Values from experiment

compound & method & static permittivity \\
\hline
BaBi2Ta2O9 (film, orthorhombic layered perovskite, solution-deposited on Pt, no excess Bi, annealed at 700 C) & experiment & 62.7 \\